compound, source, superconducting temperature [K]
"Ba0.86La0.14Fe2As2 (film, onset, epitaxial film)", measured, 22.4
"Bi2Sr2Ca3Cu4O12 (2234, approximate)", measured, 90
"Bi2Sr2CaCu2O8 (Bi-2212, optimally doped)", measured, 91
"Bi1.6Pb0.4Sr1.8Ba0.2Ca2Cu2.2Ni0.8O10.368 (ceramic, pellet pressed at 0.7 GPa before sintering, measured at ambient pressure)", measured, 117
Fe0.015Ti0.985, measured, 2.8
Be (pure crystalline metal), measured, 0.026
Cu2Mo6S8 (rhombohedral Chevrel phase), measured, 10.8
BiPdSe (C2), measured, 1
"Nb25Mo5Re35Ru25Rh10 (I-43m, alpha-Mn type)", measured, 4.66
"Nb3Al (Pm-3n, polycrystal, A15, wire or tape, laser or electron-beam irradiated, annealed at 700 C)", measured, 18.5
La1.85Sr0.15CuO4 (tetragonal), measured, 39
LiFeAs (undoped), measured, 18
BSr2Ca2Cu3O9, measured, 75
"CeIr5 (F-43m, AuBe5 type)", measured, 1.82
"Zr3Pb (Pm-3n, A15)", measured, 0.76
NdO0.86F0.14FeAs, measured, 48
"Yb0.7Gd0.3Ba2Cu3O7 (ceramic, zero resistivity, sintered at 930 C, oxygen content nominal (7-delta))", measured, 91.8
"Nb80Si20 (amorphous, film, as evaporated, before irradiation)", measured, 4.7
"Zr (P63/mmc, hcp)", measured, 0.55
"La1.85Sr0.15Cu0.975Zn0.025O4 (resistive midpoint, nominal oxygen content)", measured, 15
"Hg (solid, mean isotopic mass 199.5)", measured, 4.185
NbTi, measured, 9.8
"BaSi2 (P-3m1, EuGe2 type)", measured, 6.8
"YBa2Cu3O7 (film, zero resistance, post-annealed film on LaAlO3)", measured, 90
Nb0.339Se0.661, measured, 6.1
"PdSn (Pnma, B31)", measured, 0.41
"YBa2Cu3O7 (film, sputtered on Y2BaCuO5, oxygen annealed at 900 C)", measured, 93
"TaSe3 (P21/m, monoclinic)", measured, 2.2
"La1.875Sr0.125CuO4 (ceramic, K2NiF4 type, resistive midpoint, oxygen content not fixed)", measured, 36.1
"Bi (film, condensed thin film)", measured, 6.154
"CoU (B2, distorted)", measured, 1.7
"Nb3Ge (Pm-3n, Cr3Si type, rapidly quenched, near stoichiometric)", measured, 17